The band gap in strontium sulfide amounts to 4.1 eV.

Pd₁₆S₇ is metallic, so its band gap is 0 eV.